Measured properties

compound, source, heat capacity [cal/(mol K)]
P (1860s value), lab-measured, 5.4
"FeTe2 (ε, 298 K)", lab-measured, 17.621
Yb, lab-measured, 6.16
"Sn (constant pressure, 293 K)", lab-measured, 6.4
TiN (298.15 K), lab-measured, 8.86
"PbO2 (sample dried in air at 160 C, 297 K)", lab-measured, 15.5
"Li (Im-3m, bcc, 298 K)", lab-measured, 5.892
Na2O2 (298 K), lab-measured, 21.34
NiCl2 (298 K), lab-measured, 17.103
ZrC (298.15 K), lab-measured, 9.13
"ThS2 (Pnma, PbCl2 type, sample composition ThS1.974, 298 K)", lab-measured, 16.8
HfC0.968 (298.15 K), lab-measured, 8.955
I2 (298 K), lab-measured, 13
"Ca2Al2SiO7 (gehlenite, 298 K)", lab-measured, 46.803
"Ba(ClO3)2(H2O)1 (mean over range, 289 to 320 K)", lab-measured, 51
"ZnS (sphalerite, 298 K)", lab-measured, 11
"Mg3Si2O5(OH)4 (serpentine, 298 K)", lab-measured, 65.465
K2HPO4 (298 K), lab-measured, 30.934
"Ir (fcc, 298 K)", lab-measured, 6
"MnSiO3 (crystalline, 298 K)", lab-measured, 20.66
Mn7C3 (293 K), lab-measured, 59.65
TaCl5, lab-measured, 37.21
Ir (298.15 K), lab-measured, 5.996
AgCl (298 K), lab-measured, 12.7